composition & method & unit cell \\
\hline
Ba0.7Sr0.3TiO3 (P4mm, powder, tetragonal, nanocrystalline, calcined at 800 C, 298 K) & experiment & c = 4.008 Å \\